compound	unit cell (experimental)
Ta (bcc)	a = 3.302 Å
YSi (TlI type)	a = 4.257 Å, b = 10.527 Å, c = 3.839 Å
RhSn2 (Cf type)	a = 6.38 Å
Fe (Fm-3m, fcc, 1273 K)	a = 3.65 Å